Laboratory data

EuGd2S4 by measurement -> Curie temperature 6 K